Mg₃Al₂Si₃O₁₂
Band gap: 8.7 eV

CeMg
Band gap: 0 eV